Reported measurements

Task: give the experimental result for AlN (film, reported as microhardness of coating).
Answer: microindentation hardness 25 GPa

Task: give the experimental result for CdSnAs2 (I-42d, chalcopyrite).
Answer: microindentation hardness 3.5 GPa

Task: give the experimental result for TiSi.
Answer: microindentation hardness 10 GPa

Q: What microindentation hardness has been measured for ZnGeAs2 (I-42d, chalcopyrite)?
A: 6.6 GPa.

Q: What microindentation hardness has been measured for WC ((0001) face, δ-WC, hexagonal, basal plane, approximate maximum)?
A: 22 GPa.

Q: What microindentation hardness has been measured for B4C (rhombohedral)?
A: 45 GPa.

Q: What microindentation hardness has been measured for NbC (fcc)?
A: 24 GPa.

Task: give the experimental result for Al2O3 (R-3c, corundum, ruby (Cr-doped), observed plane perpendicular to axis, load 0.49 N).
Answer: microindentation hardness 25 GPa

Q: What microindentation hardness has been measured for EuB6 (load 1 N, 298 K)?
A: 18 GPa.

Q: What microindentation hardness has been measured for ZnSnSb2?
A: 2.5 GPa.

Q: What microindentation hardness has been measured for TiB2 (ceramic, hot-pressed, 98% dense, load 9.8 N, 1173 K)?
A: 8.5 GPa.

Task: give the experimental result for C (Fd-3m, diamond).
Answer: microindentation hardness 98 GPa

Task: give the experimental result for W2C (hexagonal densely packed).
Answer: microindentation hardness 14 GPa

Task: give the experimental result for WC (hexagonal).
Answer: microindentation hardness 24 GPa

Q: What microindentation hardness has been measured for Ta2N (hexagonal)?
A: 30 GPa.

Q: What microindentation hardness has been measured for ZrC (293 K)?
A: 29 GPa.

Q: What microindentation hardness has been measured for WC (Berkovich indenter, 2 N load)?
A: 26 GPa.

Q: What microindentation hardness has been measured for TaC0.99?
A: 25 GPa.

Task: give the experimental result for Si (Fd-3m, diamond, 293 K).
Answer: microindentation hardness 12 GPa

Q: What microindentation hardness has been measured for Mo2B5 (hexagonal)?
A: 32 GPa.

Q: What microindentation hardness has been measured for CdSnP2?
A: 5 GPa.

Q: What microindentation hardness has been measured for Cd0.9Zn0.1Te (ceramic, compacted from nanopowder, about 97% dense)?
A: 1 GPa.

Q: What microindentation hardness has been measured for CrSi2 (hexagonal)?
A: 11 GPa.